- KMnBr3 (Pnma, NH4CdCl3 type, for Mn, 195 K): effective paramagnetic moment (experimental) 5.63 μB
- K2MnCl6 (for Mn, 300 K): effective paramagnetic moment (experimental) 3.84 μB
- Mn0.1Zn0.9F2 (P42/mnm, rutile, for Mn): effective paramagnetic moment (experimental) 5.9 μB
- CrCl3 (for Cr, 14 to 230 K): effective paramagnetic moment (experimental) 3.85 μB
- Er0.75Pr0.25 (polycrystal, average per rare-earth atom): effective paramagnetic moment (experimental) 8.54 μB
- TbB4 (P4/mbm, UB4 type, for Tb): effective paramagnetic moment (experimental) 9.3 μB
- TmS (Fm-3m, NaCl structure, for Tm): effective paramagnetic moment (experimental) 7.19 μB
- Pr (apparent moment at ordinary temperatures, for Pr): effective paramagnetic moment (experimental) 3.56 μB
- CeRh2Ge2 (for Ce): effective paramagnetic moment (experimental) 2.43 μB
- MnTiO3 (R-3, ilmenite, for Mn): effective paramagnetic moment (experimental) 5.8 μB
- Ho (metal, for Ho): effective paramagnetic moment (experimental) 11.2 μB
- Mn0.33NbSe2 (for Mn): effective paramagnetic moment (experimental) 4.9 μB